{"formula": "Pd3Mn (Pm-3m, L1_2 (Cu3Au type), ordered alloy, heat-treated under high pressure)", "source": "measured", "Curie temperature [K]": 190}
{"formula": "CuCr1.75Rh0.25Se4 (Fd-3m, spinel)", "source": "measured", "Curie temperature [K]": 425}
{"formula": "CuCr2Se4 (spinel)", "source": "measured", "Curie temperature [K]": 460}
{"formula": "Gd0.11Pr0.39Sr0.5CoO3 (rhombohedral perovskite)", "source": "measured", "Curie temperature [K]": 222}
{"formula": "Co0.60Ga0.40 (quenched sample)", "source": "measured", "Curie temperature [K]": 200}
{"formula": "CoPt3 (cubic, ordered state)", "source": "measured", "Curie temperature [K]": 290}
{"formula": "EuB6 (Pm-3m, lower of two ferromagnetic transitions)", "source": "measured", "Curie temperature [K]": 12}
{"formula": "Dy (P63/mmc, hcp)", "source": "measured", "Curie temperature [K]": 86}
{"formula": "Mn0.62Ga0.38 (ζ, γ-brass type cubic)", "source": "measured", "Curie temperature [K]": 210}
{"formula": "FePd (P4/mmm, CuAu type, ordered state)", "source": "measured", "Curie temperature [K]": 749}
{"formula": "PrNiSi2 (Cmcm, CeNiSi2 type)", "source": "measured", "Curie temperature [K]": 20}
{"formula": "Sm2Fe17N2.6 (N content approximate)", "source": "measured", "Curie temperature [K]": 749}
{"formula": "EuS", "source": "measured", "Curie temperature [K]": 18}
{"formula": "La0.7Ca0.1MnO3 (orthorhombic perovskite, at 500 Oe)", "source": "measured", "Curie temperature [K]": 180}
{"formula": "GdAl2", "source": "measured", "Curie temperature [K]": 171}
{"formula": "Ge0.973Mn0.027 (film, polycrystalline MBE film grown at 433 K, 40 nm thick, two magnetic components)", "source": "measured", "Curie temperature [K]": 250}
{"formula": "Fe0.513Co0.487 (50 mass% Co)", "source": "measured", "Curie temperature [K]": 1253}
{"formula": "La0.667Ca0.333Mn0.95Fe0.05O3 (Pnma, powder, orthorhombic perovskite, in 500 Oe)", "source": "measured", "Curie temperature [K]": 179}
{"formula": "HfFe2 (Fd-3m, MgCu2 type)", "source": "measured", "Curie temperature [K]": 591}
{"formula": "Dy (helix-ferromagnet transition midpoint, on cooling)", "source": "measured", "Curie temperature [K]": 87}
{"formula": "ErFe7Mn5 (I4/mmm, ThMn12 type, in 50 Oe)", "source": "measured", "Curie temperature [K]": 22}
{"formula": "FeOOH (δ)", "source": "measured", "Curie temperature [K]": 460}
{"formula": "Nd(Co0.45Fe0.55)9Si2 (I41/amd, polycrystal, BaCd11-derived tetragonal)", "source": "measured", "Curie temperature [K]": 492}
{"formula": "La0.7Ca0.3MnO3 (approximate, bulk value)", "source": "measured", "Curie temperature [K]": 250}
{"formula": "MnFe2O4 (polycrystal, spinel, slowly cooled and annealed)", "source": "measured", "Curie temperature [K]": 555}
{"formula": "Ni55.7Fe11.9Mn7.2Ga25.2 (Fm-3m, polycrystal, L2_1 austenite, austenite, at 5 mT, arc-melted, about 6 vol% gamma phase)", "source": "measured", "Curie temperature [K]": 301}
{"formula": "Pr2Fe23B3 (metastable cubic phase)", "source": "measured", "Curie temperature [K]": 644}
{"formula": "La0.56Ce0.14Sr0.3MnO3", "source": "measured", "Curie temperature [K]": 357}
{"formula": "FeBe5 (cubic)", "source": "measured", "Curie temperature [K]": 75}
{"formula": "Fe78B13Si9 (amorphous, melt-quenched metallic glass)", "source": "measured", "Curie temperature [K]": 688}
{"formula": "Nd3S4", "source": "measured", "Curie temperature [K]": 42}
{"formula": "Co47.5Ni22.5Ga30.0", "source": "measured", "Curie temperature [K]": 380}